As measured, Sc2O3 is found to have a melting point of 2375 °C.
As measured, P (white (yellow), P4) is found to have a melting point of 44.1 °C.
ZnWO4 was studied experimentally, and its melting point equals 1200 °C.
As measured, Nb3Ga (approximate, melts with decomposition) is found to have a melting point of 1900 °C.